Reported measurements

compound, source, second-harmonic coefficient [pm/V]
"HIO3 (α, d36)", lab-measured, 4.13
"LiB3O5 (d32, magnitude, sign undetermined)", lab-measured, 0.85